Values from experiment

Task: give the experimental result for NiSO4(H2O)6 (powder, β, monoclinic).
Answer: unit cell a = 9.92 Å

Q: What unit cell has been measured for Gd0.07Ta0.21W0.79O3 (orthorhombic perovskite)?
A: a = 5.326 Å, b = 5.381 Å, c = 3.786 Å.

Task: give the experimental result for Hg0.6Pb0.4Ba2Ca2Cu3O8 (P4/mmm, tetragonal).
Answer: unit cell a = 3.842 Å, c = 15.818 Å

Task: give the experimental result for DyNi0.6Ge1.4 (P6/mmm, AlB2 type).
Answer: unit cell a = 4.081 Å, c = 3.991 Å

Q: What unit cell has been measured for Na3.1Eu2.9AlAs4 (hexagonal, 200 K)?
A: a = 9.562 Å, c = 7.442 Å.

Q: What unit cell has been measured for HfFe2 (P63/mmc, MgZn2 type (C14))?
A: a = 4.978 Å, c = 8.137 Å.

Q: What unit cell has been measured for NaN3 (R-3m, CsCl2I type)?
A: a = 3.637 Å, c = 15.209 Å.

Task: give the experimental result for TlPbAs3S6 (edenharterite).
Answer: unit cell c = 5.849 Å

Task: give the experimental result for Th0.92Ce0.08O2 (Fm-3m, powder, fluorite, 293 K).
Answer: unit cell a = 5.588 Å

Task: give the experimental result for Y3Si3O10(OH) (monoclinic, P21/n, unique axis c, gamma 96.92 deg).
Answer: unit cell a = 10.343 Å, b = 7.284 Å, c = 11.093 Å

Q: What unit cell has been measured for LiNH2 (tetragonal)?
A: a = 5.034 Å, c = 10.256 Å.

Q: What unit cell has been measured for V3As (Pm-3n, Cr3Si type)?
A: a = 4.74 Å.

Task: give the experimental result for Li4.5Nd3Te0.5Sb1.5O12 (Ia-3d, polycrystal, garnet).
Answer: unit cell a = 12.625 Å

Task: give the experimental result for K15.6(AlO2)28.8(SiO2)24.5(PO2)10.7(H2O)55 (zeolite P-W, phillipsite type, tetragonal).
Answer: unit cell a = 20.17 Å, c = 10.03 Å

Task: give the experimental result for Ti5Rh4Cr (Pm-3m, CsCl type).
Answer: unit cell a = 3.083 Å

Task: give the experimental result for Mn3Zn0.99N (Pm-3m, polycrystal, antiperovskite, paramagnetic cubic phase, 295 K).
Answer: unit cell a = 3.901 Å